Reported measurements

[measured] CdS (hexagonal, point group 6mm, along 40° from c): static permittivity = 9.3
[measured] KSr2Nb5O15 (unclamped, in the basal plane): static permittivity = 1200
[measured] Pb(Yb0.275Nb0.275Ti0.45)O3 (perovskite, Ba-doped, along [001], 298 K): static permittivity = 1700
[measured] Ca2B6O11(H2O)5 (component 11, at 1 kHz, 293 K): static permittivity = 20
[measured] S (at 0.1 to 1 MHz, along c, 296 K): static permittivity = 4.45
[measured] Li0.5Nd0.5TiO3 (ceramic, at microwave frequencies): static permittivity = 80
[measured] Ba3LaNb3O12 (ceramic, at microwave frequencies): static permittivity = 43.5
[measured] Ba3.9Sm9.4Ti18O54 (ceramic, at microwave frequency, hot-pressed): static permittivity = 84
[measured] SiO2 (amorphous, film, approximate, rounded value): static permittivity = 4
[measured] Sb2Se3 (Sb2S3 type, sum of infrared mode contributions, along c, 90 K): static permittivity = 128
[measured] Zr0.8Sn0.2TiO4 (ceramic, microwave frequency, alkoxide-derived, sintered 1600 °C/3 h): static permittivity = 40
[measured] BaTi4O9 (at 10 GHz): static permittivity = 37
[measured] K0.5Na0.5NbO3 (approximate value): static permittivity = 290
[measured] Y3Fe5O12 (ceramic, garnet, at 10 GHz, commercial ceramic, slight porosity, 298 K): static permittivity = 15.4
[measured] Al2O3 (trigonal, in the basal plane): static permittivity = 9.4
[measured] Bi0.49La0.01Na0.5TiO3 (ceramic, perovskite, rhombohedral, at 100 kHz, 298 K): static permittivity = 1036
[measured] La0.43Ca0.57(Ca0.08Mg0.14Ti0.78)O3 (ceramic, at 5.0 GHz): static permittivity = 42
[measured] GaN (approximate): static permittivity = 9.5
[measured] Pb0.94Sr0.06(Ti0.47Zr0.53)O3 (ceramic, along poling axis, unclamped (constant stress), along c): static permittivity = 1300
[measured] Ta2O5 (amorphous, film, sputtered at 5 W/cm2, 0.3 Pa, O2 0.07): static permittivity = 30.9
[measured] Si (at 1 MHz and 3 GHz): static permittivity = 11.8
[measured] Y3Fe5O12 (garnet, commercial microwave garnet): static permittivity = 15
[measured] Sr0.07K0.45Bi0.47TiO3 (ceramic, perovskite, 298 K): static permittivity = 870
[measured] Ti0.925Zr0.075O2 (P42/mnm, ceramic, rutile, microwave frequency, about 93% dense): static permittivity = 103
[measured] SiO2 (amorphous, fused silica, at 10 MHz, 298 K): static permittivity = 3.78
[measured] BaCO3 (witherite, in the basal plane): static permittivity = 7.5
[measured] SrTiO3 (Pm-3m, cubic perovskite, approximate value, 298 K): static permittivity = 300
[measured] ZnO: static permittivity = 8.12
[measured] Ba3ZnNb1.625Sb0.375O9 (ceramic, at microwave frequency): static permittivity = 33.2
[measured] CsCl (Pm-3m, CsCl structure, 300 K): static permittivity = 6.98
[measured] CsCl: static permittivity = 6.83
[measured] PbMg0.5W0.5O3 (perovskite, 298 K): static permittivity = 75